composition	saturation magnetostriction (measured) [10⁻⁶]
(MnO)20(MgO)37(Fe2O3)43 (nominal oxide composition, along [100], 300 K)	-31.6
NiFe2O4 (Fd-3m, polycrystal, inverse spinel, 298 K)	-25
Co0.74Fe0.26 (polycrystal, in a field of 1.12e5 A/m; composition converted from wt%)	114
Eu3Fe5O12 (Ia-3d, garnet, along [111], 78 K)	9.7
Ho3Fe5O12 (Ia-3d, garnet, along [111], 298 K)	-4
Fe80B20 (amorphous)	45
Fe0.844V0.156 (along [100], 298 K)	43
Co (approximate value)	-50